compound, source, piezoelectric coefficient d31 [pC/N]
"Pb(Mg0.3333Nb0.6667)0.142Zr0.416Ti0.442O3 (ceramic, perovskite, poled ceramic)", measured, -243
"PbMg0.193Nb0.387Ti0.42O3 (tetragonal, single-domain, 298 K)", measured, -91